When InSb (weighted average over directions) is measured, the electron mass is 0.013 m_e. When PbTe (band-edge, n-type, transverse, 4.2 K) is measured, the electron mass is 0.02 m_e. When SiC (P63mc, 4H, density-of-states) is measured, the electron mass is 0.77 m_e. Researchers measured AgCl (Fm-3m, rocksalt, band mass, corrected for polaron coupling) and found that its electron mass is 0.302 m_e. Researchers measured Ge (high-purity n-type, above 77 K, transverse) and found that its electron mass is 0.0823 m_e. Researchers measured GaAs (Γ-point conduction band minimum) and found that its electron mass is 0.07 m_e. When CdF2 (Fm-3m) is measured, the electron mass is 0.4 m_e. When Ge (density-of-states, all equivalent valleys included) is measured, the electron mass is 0.56 m_e. When ZnS (P63mc, wurtzite, average of parallel and perpendicular to c) is measured, the electron mass is 0.28 m_e. Researchers measured SiC (R3m, 15R, n-type, N-doped 6e16 cm-3, along c, 298 K) and found that its electron mass is 0.27 m_e. Researchers measured InAs (average weighted mass) and found that its electron mass is 0.023 m_e. When Si (298 K) is measured, the electron mass is 1.1 m_e. Researchers measured PbSe (band curvature mass of one valley, transverse, 298 K) and found that its electron mass is 0.05 m_e. When ZnTe (F-43m, zincblende) is measured, the electron mass is 0.11 m_e. Researchers measured Hg0.865Cd0.135Te (1.7e+16 carriers per cm³, at Fermi level, degenerate n-type, 77 K) and found that its electron mass is 0.01 m_e. Researchers measured PbTe (n-type, heavy cyclotron mass for B along <111>, at 117 meV photon energy, not band-edge value) and found that its electron mass is 0.0723 m_e. When Si (band curvature mass of one valley, transverse, 298 K) is measured, the electron mass is 0.192 m_e. Researchers measured InSb (1.4e+15 carriers per cm³, band edge, n-type, 20 K) and found that its electron mass is 0.0138 m_e. When ZnO (P63mc, wurtzite) is measured, the electron mass is 0.3 m_e. Researchers measured AlAs (F-43m, (100) minimum, longitudinal) and found that its electron mass is 1.1 m_e. When Te (along c) is measured, the electron mass is 0.07 m_e. When GaP (300 K) is measured, the electron mass is 0.34 m_e. When InSb (6.4e+17 carriers per cm³, n-type, degenerate, average over wavelengths and fields) is measured, the electron mass is 0.029 m_e. When ZnTe (3.5 K) is measured, the electron mass is 0.122 m_e.